Q: What elastic constant C11 has been measured for CsBr (300 K)?
A: 30.91 GPa.

Q: What elastic constant C11 has been measured for BeO (P63mc, wurtzite, adiabatic, 298 K)?
A: 460.6 GPa.

Task: give the experimental result for KCl (Fm-3m, NaCl structure, adiabatic, 973 K).
Answer: elastic constant C11 20.4 GPa

Q: What elastic constant C11 has been measured for Zn?
A: 163 GPa.

Task: give the experimental result for Mg2SiO4 (wadsleyite (β), 298 K).
Answer: elastic constant C11 360 GPa

Task: give the experimental result for NaClO3 (cubic, 298 K).
Answer: elastic constant C11 49.2 GPa

Task: give the experimental result for (NH4)2SnCl6 (cubic, 292 K).
Answer: elastic constant C11 21.7 GPa

Task: give the experimental result for Zr0.85Y0.15O1.925 (Fm-3m, fluorite, 298 K).
Answer: elastic constant C11 402 GPa

Task: give the experimental result for Rb (Im-3m, bcc, extrapolated to 4.2 K from 78-170 K data, 4.2 K).
Answer: elastic constant C11 3.42 GPa

Task: give the experimental result for Mg1.89Si0.97H0.33O4 (Fd-3m, hydrous ringwoodite (γ)).
Answer: elastic constant C11 281 GPa

Task: give the experimental result for KAl0.545Cr0.455(SO4)2(H2O)12 (298 K).
Answer: elastic constant C11 24.4 GPa

Task: give the experimental result for KCl (Fm-3m, NaCl type).
Answer: elastic constant C11 40 GPa

Q: What elastic constant C11 has been measured for Mo0.731Re0.269 (Im-3m, bcc, 300 K)?
A: 460.7 GPa.

Task: give the experimental result for Ca10Mg2Al4(SiO4)5(Si2O7)2(OH)4 (vesuvianite, 298 K).
Answer: elastic constant C11 153 GPa

Task: give the experimental result for MgO (298 K).
Answer: elastic constant C11 289.9 GPa

Q: What elastic constant C11 has been measured for LiAlSi2O6 (spodumene, 298 K)?
A: 245 GPa.

Q: What elastic constant C11 has been measured for KH2PO4 (293 K)?
A: 71.65 GPa.

Task: give the experimental result for Na1.87Mg1.18Si4.94O12 (majorite garnet, 298 K).
Answer: elastic constant C11 329 GPa

Q: What elastic constant C11 has been measured for RbGa(SO4)2(H2O)12 (alum)?
A: 24.5 GPa.

Q: What elastic constant C11 has been measured for PbMg0.24Nb0.48Ti0.28O3 (PMN-28%PT, orthorhombic-type constants, constant electric field)?
A: 193.6 GPa.

Q: What elastic constant C11 has been measured for W (cubic, 2073 K)?
A: 423.04 GPa.

Q: What elastic constant C11 has been measured for NaCl (rock salt)?
A: 49.7 GPa.

Task: give the experimental result for TeO2 (tetragonal, 298 K).
Answer: elastic constant C11 55.7 GPa

Task: give the experimental result for Ge (300 K).
Answer: elastic constant C11 126 GPa